Experimental results

Hg (trigonal, 83 K) was studied experimentally, and its elastic constant C44 equals 12.9 GPa.
As measured, Be3Al2Si6O18 (beryl) is found to have an elastic constant C44 of 67.7 GPa.